Re₇B₃
Band gap: 0 eV

V₃Re
Band gap: 0 eV